Reported measurements

AgBr (bromyrite, 473 K) by measurement -> elastic constant C12 28.4 GPa
UO2 (cubic, 298 K) by measurement -> elastic constant C12 121 GPa